Values from experiment

composition & method & Schottky defect formation energy [kcal/mol] \\
\hline
NH4Cl (solid, derived from conductivity activation enthalpies) & experiment & 48 \\